compound, source, unit cell
YTaO4 (M (monoclinic)), measured, "b = 10.89 Å, c = 5.06 Å"
"V2ZnO4 (Fd-3m, spinel)", measured, a = 8.38 Å
"ZnSiAs2 (I-42d, chalcopyrite)", measured, "a = 5.608 Å, c = 10.89 Å"
"Fe2CrAl (powder, B2 type, disordered, Heusler-type cell, twice the B2 cell edge, 298 K)", measured, a = 5.807 Å
"PrFeAsO0.85F0.15 (P4/nmm, ZrCuSiAs type)", measured, "a = 3.967 Å, c = 8.561 Å"
Ca7(PO4)2(SiO4)2 (nagelschmidtite), measured, "a = 5.38 Å, c = 7.1 Å"
"CrVO3 (corundum, 298 K)", measured, "a = 4.986 Å, c = 13.762 Å"
"Ca (Fm-3m, α, fcc, 298 K)", measured, a = 5.571 Å
"C (Fd-3m, powder, diamond, heavily boron-doped (about 3% B), with vacancies, 293 K)", measured, a = 3.578 Å
"Mg0.905Co0.095O (powder, 294 K)", measured, a = 4.216 Å
"Ca10(PO4)6(OH)1.98F0.02 (P63/m, apatite)", measured, c = 6.88 Å
"N2 (Pa-3, α)", measured, a = 5.644 Å